Cd (hcp, along c) by measurement -> vacancy migration energy 0.23 eV
Pb (Fm-3m, fcc) by measurement -> vacancy migration energy 0.43 eV